Reported measurements

Q: What unit cell has been measured for CaO (powder, cubic, phase in biochar gasified at 700 C)?
A: a = 4.811 Å.

Task: give the experimental result for MnCoSi0.98In0.02 (polycrystal, TiNiSi type, 298 K).
Answer: unit cell a = 5.863 Å, b = 3.692 Å, c = 6.862 Å